Reported measurements

compound	heat of fusion (experimental) [kJ/mol]
COCl2 (II)	5.59
H2O (ice, at the triple point)	6
Pr (Im-3m, bcc)	6.9
I2	15.665